Reported measurements

Task: give the experimental result for Er1.2Pr0.8Co13Mn4 (P63/mmc, Th2Ni17 type, 4.2 K).
Answer: saturation moment per atom 0.7653 μB

Q: What saturation moment per atom has been measured for Ni1.5FeTi0.5O4 (spinel, from measurements above 20 K)?
A: 0.207 μB.